Reported measurements

By experiment, one obtains for Fe0.35NbS2 (P6322, zigzag phase) a Néel temperature of 39 K.
By experiment, one obtains for ErNi2B2C (body-centred tetragonal) a Néel temperature of 6.5 K.